compound, source, bulk modulus [GPa]
Ta (bcc), measured, 196
"InN (P63mc, wurtzite, fitted with unusually high pressure derivative 12.7)", measured, 125.5
"PbTe (polycrystal, cubic, isotropic average from single-crystal data, 293 K)", measured, 41
Th (298 K), measured, 56.9
TlCl, measured, 23.56
"BaO (cubic, adiabatic, 298 K)", measured, 70.7
"AlN (P63mc, wurtzite)", measured, 209
"Fe2SiO4 (Pnma, powder, fayalite, pressure derivative assumed 4)", measured, 124
"FeSi (bcc-type cubic, 300 K)", measured, 225
ZrMo2O8 (α), measured, 17
"TaC (isothermal, 298 K)", measured, 330
"SiO2 (P42/mnm, stishovite (rutile))", measured, 300
"PdCoO2 (delafossite, 3rd-order Birch-Murnaghan fit to 10 GPa)", measured, 224
"SiO2 (alpha-quartz, adiabatic, 298 K)", measured, 37.7
"MnO (manganosite, isothermal)", measured, 144
"GaSb (from single-crystal elastic constants, 298 K)", measured, 56.4